Experiment gives Fe2B (saturation (low-temperature) value, for Fe) a hyperfine field of 250 kOe.
Experiment gives FeF3 (at dilute Sb dopant nuclei, for Sb, 77 K) a hyperfine field of 110 kOe.
Experiments find that Co (Sn-119 impurity in Co host, for Sn, 100 K) has a hyperfine field of 20.5 kOe.
Experiments find that Fe7S8 (monoclinic, ordered vacancies, B or C site, for Fe, 298 K) has a hyperfine field of 221 kOe.
Experiments find that La0.7Sr0.3MnO3 (Mn site, for Mn, 78 K) has a hyperfine field of 360 kOe.
Experiments find that Ge (dilute Mn2+ impurity in Ge host, field negative, for Mn) has a hyperfine field of 318 kOe.
Experiment gives Ca0.1Gd2.9Sn0.1Fe4.9O12 (garnet, octahedral a site, for Sn, 290 K) a hyperfine field of 163 kOe.
Experiments find that Fe4N (face-centre Fe_B site, second of two magnetically inequivalent, for Fe, 298 K) has a hyperfine field of 219.2 kOe.
Experiments find that Fe80Co20 (bcc, crystalline phase in crystallized Metglas 2605 CO, about 20% Co, for Co, 77 K) has a hyperfine field of 292 kOe.
Experiments find that Fe3O4 (magnetite, B site Fe3+, second component, for Fe, 82 K) has a hyperfine field of 516 kOe.
Experiment gives MnBi (LTP (low-temperature phase), NiAs type, for Mn, 0 K) a hyperfine field of 224.5 kOe.
Experiments find that Eu (151Eu nucleus, total field, for Eu) has a hyperfine field of 265 kOe.